Values from experiment

composition	heat of fusion (experimental) [kJ/mol]
Sn (I41/amd, A5)	7.07